{"formula": "YBa2Cu3O6.1 (tetragonal)", "source": "measured", "unit cell": "a = 3.856 Å, c = 11.819 Å"}